Measured properties

[measured] Mg1.834Fe0.166SiO4 (olivine): elastic constant C22 = 198 GPa
[measured] Mg2SiO4 (forsterite (olivine)): elastic constant C22 = 200 GPa
[measured] Ga (orthorhombic, adiabatic, 273 K): elastic constant C22 = 88 GPa
[measured] HIO3 (orthorhombic, 298 K): elastic constant C22 = 54 GPa
[measured] CaCO3 (R-3c, calcite): elastic constant C22 = 144 GPa
[measured] Li2GeO3 (orthorhombic, 293 K): elastic constant C22 = 120 GPa